Laboratory data

- BaTiO3: band gap (lab-measured) 3.3 eV
- Rb4Nb6O17 (Ni-loaded photocatalyst): band gap (lab-measured) 3.5 eV